Measured properties

compound, source, melting point [°C]
"As (at 3.91 MPa, sublimes at ambient pressure)", experimental, 816
"TlAl(SO4)2(H2O)12 (Pa-3, cubic alum)", experimental, 91
K4P2O7, experimental, 1097
P4O6S4, experimental, 102
P(CN)3, experimental, 200
CsClO3 (hexagonal), experimental, 342
AlB12 (α), experimental, 2163
ZrC (cubic), experimental, 3440
"TiBe2 (Fd-3m, C15 Laves, incongruent, peritectic, ±50 °C)", experimental, 1350
Ac (fcc), experimental, 1100
CaSiO3, experimental, 1564
Cu2CdGeSe4 (incongruent), experimental, 840
PbO, experimental, 880
Ga2Sm (congruent), experimental, 1390
Os, experimental, 3051
Au0.744Cu0.256 (solidus temperature), experimental, 932